Experimental results

As measured, Mg0.914Fe0.076Al1.999O4 (Fd-3m, spinel, tetrahedral Fe2+, major doublet; natural, unannealed, for Fe, 80 K) is found to have a quadrupole splitting of 0.71 mm/s.

As measured, Pr2Fe14B (8j1 site, for Fe, 298 K) is found to have a quadrupole splitting of 0.15 mm/s.

As measured, FeO(OH) (lepidocrocite (gamma), bulk part, distribution maximum, approximate, for Fe, 298 K) is found to have a quadrupole splitting of 0.52 mm/s.

Li0.61Ti0.29Fe2.07O4 (powder, spinel, tetrahedral A site, from magnetic sextet, for Fe, 77 K) was studied experimentally, and its quadrupole splitting equals 0.02 mm/s.

As measured, SnWO4 (film, α, annealed at 400 °C, minority doublet beside SnO2, for Sn, 298 K) is found to have a quadrupole splitting of 1.24 mm/s.

Mg0.9Fe0.1SiO3 (garnet, Fe3+; quenched from 18 GPa, 1800 C, for Fe, 298 K) was studied experimentally, and its quadrupole splitting equals 0.48 mm/s.

BiFeO3 (paramagnetic state, for Fe, 800 K) was studied experimentally, and its quadrupole splitting equals 0.38 mm/s.

As measured, La2Fe14B (8j1 site, for Fe, 298 K) is found to have a quadrupole splitting of 0.15 mm/s.

As measured, GdFe3 (R-3m, PuNi3 type, b site, for Fe, 4.2 K) is found to have a quadrupole splitting of 0.34 mm/s.

K3Fe(CN)6 (for Fe, 298 K) was studied experimentally, and its quadrupole splitting equals 0.28 mm/s.

As measured, KFeS2 (Fe3+, for Fe) is found to have a quadrupole splitting of 0.52 mm/s.

Gd2O3 (C-type, 8b site, approximate, for Gd) was studied experimentally, and its quadrupole splitting equals 12 mm/s.

As measured, BaFe11MnO19 (powder, hexaferrite, 2b site, magnetic sextet, for Fe, 300 K) is found to have a quadrupole splitting of 2.1 mm/s.

As measured, MnTiO3 (II, dilute Fe probe, for Fe, 298 K) is found to have a quadrupole splitting of 1.3 mm/s.

As measured, CaTi0.9Fe0.1SiO5 (titanite, tetrahedral Fe3+, 14% of area, for Fe, 298 K) is found to have a quadrupole splitting of 1.25 mm/s.

FeSiO3 (pyroxene, octahedral Fe2+, larger-splitting site, for Fe, 77 K) was studied experimentally, and its quadrupole splitting equals 3.13 mm/s.